NaCl (for Zn, 863 to 1073 K) by measurement -> diffusion prefactor D0 0.02 cm²/s
Si (neutral-vacancy component, intrinsic conditions, for As) by measurement -> diffusion prefactor D0 0.066 cm²/s
Fe0.946Cr0.054 (polycrystal, for Fe, 1223 to 1473 K) by measurement -> diffusion prefactor D0 0.41 cm²/s
Fe (for H, 1173 to 1673 K) by measurement -> diffusion prefactor D0 0.011 cm²/s
Co89Zr11 (amorphous, for Co) by measurement -> diffusion prefactor D0 0.008 cm²/s
GaAs (for Cu) by measurement -> diffusion prefactor D0 0.03 cm²/s
Cd (from alloy with 4 at% Hg, for Hg, 429 to 475 K) by measurement -> diffusion prefactor D0 2.6 cm²/s
ZnFe2O4 (self-diffusion, for Fe, 1023 to 1573 K) by measurement -> diffusion prefactor D0 850 cm²/s
MgO (for Ca, 1183 to 1973 K) by measurement -> diffusion prefactor D0 2.95e-05 cm²/s
NaCl (for Mn, 670 to 970 K) by measurement -> diffusion prefactor D0 0.0001 cm²/s
CaF2 (for Ca, 1260 to 1519 K) by measurement -> diffusion prefactor D0 5400 cm²/s
SiO2 (amorphous, silica glass, for H2O) by measurement -> diffusion prefactor D0 1e-06 cm²/s
Fe (α, for Zn, 1072 to 1169 K) by measurement -> diffusion prefactor D0 60 cm²/s
AgCl (for Cu, 443 to 718 K) by measurement -> diffusion prefactor D0 0.00979 cm²/s
Co (polycrystal, for Ni, 1425 to 1673 K) by measurement -> diffusion prefactor D0 1.25 cm²/s
Ag (for S, 873 to 1173 K) by measurement -> diffusion prefactor D0 1.7 cm²/s
Co0.798Ni0.202 (for Co, 1118 to 1261 K) by measurement -> diffusion prefactor D0 5.96 cm²/s
Fe0.79Cr0.21 (for Fe, 1333 to 1523 K) by measurement -> diffusion prefactor D0 0.32 cm²/s
Mn0.01Zr0.99 (polycrystal, for Mn, 1173 to 1473 K) by measurement -> diffusion prefactor D0 0.00138 cm²/s
KCl (doped with 61 ppm Sr2+, for K, 799 to 948 K) by measurement -> diffusion prefactor D0 1.84e-05 cm²/s
Cu (dilute concentration, for H) by measurement -> diffusion prefactor D0 0.0113 cm²/s
Si (preferred fit, for Si) by measurement -> diffusion prefactor D0 1800 cm²/s
Ag2S (powder, β, for S, 393 to 414 K) by measurement -> diffusion prefactor D0 0.24 cm²/s
Fe (α, dilute solution, for H, 523 to 873 K) by measurement -> diffusion prefactor D0 0.0015 cm²/s
KBr (ion bombarded, for Ar, 293 to 573 K) by measurement -> diffusion prefactor D0 100000 cm²/s
Fe (γ, for C) by measurement -> diffusion prefactor D0 0.0761 cm²/s
Li (polycrystal, 92.5% purity, for Ag, 338 to 434 K) by measurement -> diffusion prefactor D0 0.37 cm²/s
Na (polycrystal, first term of two-exponential fit, for Na, 195 to 371 K) by measurement -> diffusion prefactor D0 0.72 cm²/s
GaSb (slow component, for Li, 800 to 930 K) by measurement -> diffusion prefactor D0 0.00023 cm²/s
Fe0.9661C0.0339 (polycrystal, for Fe, 1273 to 1573 K) by measurement -> diffusion prefactor D0 0.021 cm²/s
Th (Im-3m, β (bcc), for O) by measurement -> diffusion prefactor D0 0.0013 cm²/s
Th (polycrystal, β, for Mo, 1698 to 1873 K) by measurement -> diffusion prefactor D0 15.1 cm²/s